CdCl2 by measurement -> melting point 567.8 °C
Al(NO3)3(H2O)9 by measurement -> melting point 72 °C
Mn3O4 (hausmannite) by measurement -> melting point 1564 °C
Au0.51Cd0.49 (Pm-3m, B2) by measurement -> melting point 626 °C